Reported measurements

In the laboratory, S4N4Cl2 (P21/c, for S-Cl) shows a bond length of 2.18 Å.

According to lab measurements, CuAu (tetragonal, ordered, for Cu-Cu) has a bond length of 2.81 Å.